Measured properties

- LiNbO3 (near-stoichiometric): ferroelectric Curie temperature (lab-measured) 1200 °C
- LiNbO3 (congruent composition, undoped): ferroelectric Curie temperature (lab-measured) 1138 °C
- Na3Ba3WNb9O30 (tungsten-bronze type, ferroelectricity marked uncertain): ferroelectric Curie temperature (lab-measured) 460 °C
- PbSc0.5Ta0.5O3 (ceramic, field-induced pyroelectric operation): ferroelectric Curie temperature (lab-measured) 25 °C
- RbTiOAsO4: ferroelectric Curie temperature (lab-measured) 765 °C
- Bi0.47Na0.47Ba0.06TiO3 (film, permittivity peak at 100 kHz, sol-gel film): ferroelectric Curie temperature (lab-measured) 243 °C
- Pb3MgNb2O9 (relaxor, broad transition, average from low-frequency permittivity maximum): ferroelectric Curie temperature (lab-measured) -8 °C
- BaTiO3 (ceramic, commercial ceramic): ferroelectric Curie temperature (lab-measured) 130 °C
- (Eu0.2Gd0.8)2(MoO4)3: ferroelectric Curie temperature (lab-measured) 160 °C
- BaTiO3 (tetragonal perovskite, undoped): ferroelectric Curie temperature (lab-measured) 128 °C
- PbZr0.53Ti0.47O3 (ceramic): ferroelectric Curie temperature (lab-measured) 413 °C
- K2BiNb5O15: ferroelectric Curie temperature (lab-measured) 350 °C
- PbTiO3 (ceramic, perovskite, practical ceramic, possibly modified): ferroelectric Curie temperature (lab-measured) 490 °C
- LiNbO3 (R3c, stoichiometric composition): ferroelectric Curie temperature (lab-measured) 1190 °C
- LiTaO3 (approximate value): ferroelectric Curie temperature (lab-measured) 665 °C
- Bi0.48Na0.425K0.055Ba0.04TiO3 (ceramic, 001-textured 81%, Bi4Ti3O12 template): ferroelectric Curie temperature (lab-measured) 310 °C
- LiTaO3 (trigonal, 3m): ferroelectric Curie temperature (lab-measured) 720 °C
- Pb0.78La0.22TiO3 (ceramic, tetragonal, nominal composition, pore-free): ferroelectric Curie temperature (lab-measured) 85 °C
- BaTi0.97Ca0.03O3 (approximate, Ca on Ti site, nominal oxygen content): ferroelectric Curie temperature (lab-measured) 60 °C
- Bi0.44Pb0.56Sc0.25Ga0.19Ti0.56O3 (ceramic, perovskite): ferroelectric Curie temperature (lab-measured) 501 °C
- Li0.982Ta1.004O3 (along c): ferroelectric Curie temperature (lab-measured) 600 °C
- SrBi4Ti4O15 (Cmc21, ceramic): ferroelectric Curie temperature (lab-measured) 537 °C
- Bi0.5Pb0.5Sc0.5Ti0.5O3 (film, rhombohedral perovskite, epitaxial (001) film on SrRuO3/LaAlO3): ferroelectric Curie temperature (lab-measured) 460 °C
- BiFeO3 (perovskite, approximate): ferroelectric Curie temperature (lab-measured) 850 °C